Measured properties

composition	band gap (lab-measured) [eV]
AgPbBiTe3 (cubic)	0.28
MgBi2O6 (approximate, n-type conductor)	1.8
Cu2O (film, anodic passive film on the metal)	1.8
AsSBr (temperature dependence of conductivity)	2.5
GaAs (298 K)	1.38
Fe2O3 (α (hematite))	2.2
CuInTe2 (direct, n-type, In-annealed, optical absorption, 300 K)	0.97
ZnSnAs2 (high-temperature, approximate, 298 K)	0.7
InSb (direct, rounded value)	0.2
Si (indirect, intrinsic)	1.12
Si (inferred from commercial p-n diode at 316-333 K, fitted ideality factor 1.81, diode forward voltage-temperature)	1.17
LiZnP (F-43m, direct)	2.04